formula	bond length (measured) [Å]
NbOCl2 (within metal-metal bonded pair, for Nb-Nb)	3.1
PF5 (equatorial bond, for P-F, 109 K)	1.5
Ti2Bi (P42/mmc, tetragonal, Ti2Bi type, for Ti-Ti)	2.8
Hg(CN)2 (tetragonal, for Hg-C)	2